[experimental] Ta (low-temperature limit, calorimetric): Debye temperature = 245 K
[experimental] CoSb3 (Im-3, skutterudite): Debye temperature = 307 K
[experimental] Cr0.95V0.05 (Im-3m, bcc, calorimetric, 293 K): Debye temperature = 480 K
[experimental] Ne (solid, from data near half the Debye temperature, calorimetric): Debye temperature = 60 K
[experimental] Pt (Fm-3m, fcc): Debye temperature = 240 K
[experimental] Bi2Se3 (R-3m, 0 K): Debye temperature = 182 K
[experimental] C (Fd-3m, diamond, from specific heat at very low temperatures, calorimetric): Debye temperature = 2230 K
[experimental] CaF2: Debye temperature = 508 K
[experimental] NaBrO3: Debye temperature = 247 K
[experimental] MnF2 (P42/mnm, rutile, from Hill average sound velocities at room temperature, elastic, 298 K): Debye temperature = 398 K
[experimental] Zr (low temperature limit): Debye temperature = 291 K
[experimental] Ta (bcc): Debye temperature = 230 K
[experimental] Zn (P63/mmc, hcp, from specific heat between θ/2 and θ, calorimetric): Debye temperature = 240 K
[experimental] MgO (Fm-3m, polycrystal, periclase, elastic, 307.6 K): Debye temperature = 931 K
[experimental] Bi (low-temperature limit, calorimetric): Debye temperature = 120 K
[experimental] Ti (P63/mmc, hcp, calorimetric): Debye temperature = 360 K